Values from experiment

Measurements on CoS2 (Pa-3, pyrite) yield a Curie temperature of 120 K.
By experiment, one obtains for La0.6Bi0.1Sr0.3MnO3 a Curie temperature of 334 K.
By experiment, one obtains for NdFe4B4 (R1+eFe4B4 tetragonal (eta phase), approximate formula, slight rare-earth excess) a Curie temperature of 16 K.
Measurements on Fe2.4Co0.6P yield a Curie temperature of 670 K.
Measurements on Co2TiAl (Fm-3m, L2_1) yield a Curie temperature of 148 K.
By experiment, one obtains for In0.93Mn0.07As (p-type) a Curie temperature of 40 K.
By experiment, one obtains for TmZn a Curie temperature of 8.4 K.
By experiment, one obtains for La0.6Ca0.4MnO3 a Curie temperature of 270 K.
Measurements on Mn0.403Zn0.244Ni0.103Fe2.250O4 (Fd-3m, spinel) yield a Curie temperature of 599 K.
Measurements on LiHoF4 (I41/a, scheelite) yield a Curie temperature of 1.527 K.
Measurements on Ba2FeReO6 (Fm-3m) yield a Curie temperature of 334 K.
Measurements on Sm2Fe17N2.7 yield a Curie temperature of 750 K.